Experimental results

compound & method & magnetic order \\
\hline
Fe0.65Ni0.35 (Invar, 36% Ni nominal, 298 K) & experiment & ferromagnetic \\
Sr0.2Ca0.8Co2P2 (powder, probably incommensurate, tentative assignment, 2 K) & experiment & antiferromagnetic \\
GeFe2O4 (Fd-3m, spinel) & experiment & antiferromagnetic \\
Fe3Si (crystallographically ordered) & experiment & ferromagnetic \\
SmBa2Cu3O7 (rare-earth moment ordering, oxygen content near 7) & experiment & antiferromagnetic \\
Cu2MnAl (Fm-3m, Heusler) & experiment & ferromagnetic \\
DyNi2B2C (commensurate, moments ferromagnetic within ab-planes) & experiment & antiferromagnetic \\
Sm3Co11B4 (P6/mmm) & experiment & ferromagnetic \\
Fe3GeTe2 (2D thin layers) & experiment & ferromagnetic \\
Fe2O3 (hematite, canted, weak net ferromagnetism) & experiment & antiferromagnetic \\
SrMnO3 (P63/mmc, hexagonal) & experiment & antiferromagnetic \\
Fe (bcc α) & experiment & ferromagnetic \\